Experimental results

formula, source, unit cell
Mg2Dy8Si6O26 (apatite), lab-measured, "a = 9.31 Å, c = 6.69 Å"
Ag2HgSnS4 (wurtzite-stannite), lab-measured, a = 8.207 Å
"Ag (Fm-3m, fcc)", lab-measured, a = 4.085 Å
"Mg0.5Mn0.5Fe2O4 (Fd-3m, spinel, fraction of Mg on A sites 0.18)", lab-measured, a = 8.455 Å
C (graphite), lab-measured, "a = 2.463 Å, c = 6.714 Å"
"NiAs2 (marcasite, 298 K)", lab-measured, a = 4.758 Å
"Ge0.3Na0.7Sb0.7Te1.7 (cubic, quenched, metastable)", lab-measured, a = 6.257 Å
"K2MgF4 (I4/mmm, K2NiF4 type)", lab-measured, "a = 3.98 Å, c = 13.179 Å"
"Ni2P (P-62m, Fe2P type)", lab-measured, a = 5.873 Å
SrFeO3 (perovskite type), lab-measured, a = 3.869 Å
Cu3(IO3)6(H2O)2 (bellingerite), lab-measured, "a = 7.23 Å, b = 7.84 Å, c = 7.94 Å"
"Ti30Mn50V20 (P63/mmc, C14 Laves)", lab-measured, "a = 4.86 Å, c = 7.956 Å"
"KRb2C60 (Fm-3m, fcc, cryolite structure, average of two samples)", lab-measured, a = 14.35 Å
"Hg0.8Re0.2Ba2Ca2Cu3O8 (powder, 1223, nominal composition, oxygen content 8+x not determined)", lab-measured, "a = 3.857 Å, c = 15.69 Å"
NdFe0.75Mo0.25O3 (orthorhombic), lab-measured, "a = 5.471 Å, b = 5.619 Å, c = 7.861 Å"
"Na2KC60 (powder, fcc)", lab-measured, a = 14.12 Å